Reported measurements

HoB66 by measurement -> Curie-Weiss temperature -5 K
CuBrCa2Nb3O10 (P4/mmm) by measurement -> Curie-Weiss temperature 4.6 K
CrBr3 (fit above about 100 K) by measurement -> Curie-Weiss temperature 51 K
CeRu2Si2 by measurement -> Curie-Weiss temperature -11 K
Fe0.9395Sn0.0605 (bcc) by measurement -> Curie-Weiss temperature 1080 K
UCo2Si2 (I4/mmm, ThCr2Si2 type) by measurement -> Curie-Weiss temperature -285 K
CoSiF6(H2O)6 (low-temperature modification, fit 1.3-4.2 K, along hexagonal axis of room-temperature form, along c) by measurement -> Curie-Weiss temperature -0.19 K
TmSb (Fm-3m, NaCl type) by measurement -> Curie-Weiss temperature -1 K
EuTe (conducting sample, excess conduction electrons) by measurement -> Curie-Weiss temperature 4 K
HoMn6Sn6 by measurement -> Curie-Weiss temperature 157 K
TbCuSi (P6/mmm, AlB2 type) by measurement -> Curie-Weiss temperature 52 K
Eu1.005O (Eu-rich, metallic, approximate composition, second sample) by measurement -> Curie-Weiss temperature 83 K
CsNiBr3 by measurement -> Curie-Weiss temperature -85 K
ErH3.02 (polycrystal) by measurement -> Curie-Weiss temperature -19 K
TbH2.88 by measurement -> Curie-Weiss temperature -2 K
TbAl1.79Ni0.21 by measurement -> Curie-Weiss temperature 72 K
Cu2.85Mg1.15(OH)6Cl2 (P-3m1, haydeeite, Curie-Weiss fit 200-340 K, randomly oriented crystals) by measurement -> Curie-Weiss temperature 21 K
NpCo2 (Fd-3m, cubic Laves phase (MgCu2 type)) by measurement -> Curie-Weiss temperature -46 K
BaFe4As12 (Im-3, filled skutterudite, Curie-Weiss fit above 150 K) by measurement -> Curie-Weiss temperature -57 K
ErCr6Al6 (I4/mmm, ThMn12 type) by measurement -> Curie-Weiss temperature -1 K
Fe0.000842Cu0.999158 (Curie-Weiss fit at high temperature) by measurement -> Curie-Weiss temperature -6.8 K
ErMn4Al8 (I4/mmm, ThMn12 type) by measurement -> Curie-Weiss temperature -2 K
Gd5Rh3 by measurement -> Curie-Weiss temperature 98 K
Mn3SbN (polycrystal, antiperovskite) by measurement -> Curie-Weiss temperature 354 K